{"formula": "SiC (F-43m, 3C, indirect, 298 K)", "source": "measured", "band gap [eV]": 2.2}
{"formula": "Cu2O (approximate)", "source": "measured", "band gap [eV]": 2.1}
{"formula": "ZnSnAs2", "source": "measured", "band gap [eV]": 0.7}
{"formula": "Ag2ZnGeS4 (powder)", "source": "measured", "band gap [eV]": 2.5}
{"formula": "Pb2VO2(SeO3)2Cl (monoclinic)", "source": "measured", "band gap [eV]": 2.41}
{"formula": "Cs2AgBiBr6 (cubic double perovskite, indirect)", "source": "measured", "band gap [eV]": 2.19}
{"formula": "In4Se3", "source": "measured", "band gap [eV]": 0.65}
{"formula": "TlAsS2 (P21/c, lorandite)", "source": "measured", "band gap [eV]": 1.8}
{"formula": "Ag2Se (β, thermal gap from conductivity at 170-300 K, intrinsic electrical conductivity)", "source": "measured", "band gap [eV]": 0.06}
{"formula": "GaN (film, wurtzite, homoepitaxial layer, low temperature)", "source": "measured", "band gap [eV]": 3.5}
{"formula": "PbTe (direct, 300 K)", "source": "measured", "band gap [eV]": 0.29}
{"formula": "Cd0.95Mn0.05Se (approximate, n-type, low temperature)", "source": "measured", "band gap [eV]": 1.9}
{"formula": "CdAs2", "source": "measured", "band gap [eV]": 1.1}
{"formula": "In0.48Al0.52P (indirect, lattice-matched to GaAs)", "source": "measured", "band gap [eV]": 2.3}
{"formula": "In0.52Al0.48As (film, LPE layer on InP, 300 K)", "source": "measured", "band gap [eV]": 1.55}
{"formula": "GaAs (direct, substrate, photoreflectance, 77 K)", "source": "measured", "band gap [eV]": 1.5}
{"formula": "GaP (extrapolated to 0 K, optical measurements, 0 K)", "source": "measured", "band gap [eV]": 2.4}
{"formula": "ZrO2 (gate oxide)", "source": "measured", "band gap [eV]": 5.8}
{"formula": "Si (indirect, 77 K)", "source": "measured", "band gap [eV]": 1.17}
{"formula": "AgGaS2", "source": "measured", "band gap [eV]": 2.56}
{"formula": "CdS (film, n-type buffer layer, approximate)", "source": "measured", "band gap [eV]": 2.4}
{"formula": "C (diamond, lightly doped, 300 K)", "source": "measured", "band gap [eV]": 5.3}
{"formula": "Bi2Te3 (rhombohedral)", "source": "measured", "band gap [eV]": 0.13}
{"formula": "LaOCuSe (P4/nmm, ZrCuSiAs type)", "source": "measured", "band gap [eV]": 2.8}
{"formula": "Cd0.9Zn0.1Te (300 K)", "source": "measured", "band gap [eV]": 1.6}
{"formula": "CuIn(Se0.54S0.46)2 (I-42d, chalcopyrite, direct, p-type)", "source": "measured", "band gap [eV]": 1.22}
{"formula": "ZnO (P63mc, wurtzite, approximate, 298 K)", "source": "measured", "band gap [eV]": 3.36}
{"formula": "CuInSe2", "source": "measured", "band gap [eV]": 1.1}
{"formula": "SbNbO4 (powder)", "source": "measured", "band gap [eV]": 3.12}
{"formula": "Ga0.52In0.48P (film, LPE layer on GaAs, 300 K)", "source": "measured", "band gap [eV]": 1.85}
{"formula": "ZnO (adamantine, 300 K)", "source": "measured", "band gap [eV]": 3.3}
{"formula": "ZnGa2Te4", "source": "measured", "band gap [eV]": 1.22}